{"formula": "BaTiO3 (tetragonal perovskite)", "source": "measured", "spontaneous polarisation [μC/cm²]": 27}
{"formula": "PbTiO3 (film, perovskite, saturation polarisation, c-axis oriented sputtered film, along c)", "source": "measured", "spontaneous polarisation [μC/cm²]": 40}
{"formula": "LiNbO3 (trigonal, 5 mol% MgO-doped)", "source": "measured", "spontaneous polarisation [μC/cm²]": 80}